Measured properties

According to lab measurements, P (white) has a density of 1.81 g/cm³. In the laboratory, (NH4)2FeCl5(H2O) (orthorhombic) shows a density of 1.99 g/cm³. According to lab measurements, Pb (chemical lead, from specific gravity) has a density of 11.35 g/cm³. In the laboratory, Al2SiO5 (P-1, kyanite, given as specific gravity) shows a density of 3.6 g/cm³. According to lab measurements, HgO (montroydite, 298 K) has a density of 11.23 g/cm³. In the laboratory, Cd1.5Ca1.5Al2Ge3O12 (Ia-3d, powder, garnet) shows a density of 5.15 g/cm³. In the laboratory, Li (bcc, 293 K) shows a density of 0.535 g/cm³. In the laboratory, CaF2 (Eu-activated scintillator) shows a density of 3.19 g/cm³. In the laboratory, TeO2 (paratellurite, 298 K) shows a density of 6.02 g/cm³. In the laboratory, MnS2 (Pa-3, hauerite (pyrite type), natural mineral, specific gravity) shows a density of 3.463 g/cm³. According to lab measurements, Se (grey, 298 K) has a density of 4.8 g/cm³. According to lab measurements, Mg3SiO4F2 (norbergite, X-ray density) has a density of 3.199 g/cm³. According to lab measurements, Mn9Mg4Zn2As2Si2O17(OH)14 (R-3c, mcgovernite, calculated from X-ray cell) has a density of 3.65 g/cm³. According to lab measurements, Y3Al5O12 (Ia-3d, garnet, average specific gravity) has a density of 4.55 g/cm³. In the laboratory, Co(NH3)6(NO3)3 (tetragonal, 298 K) shows a density of 1.804 g/cm³. According to lab measurements, In (tetragonal) has a density of 7.29 g/cm³.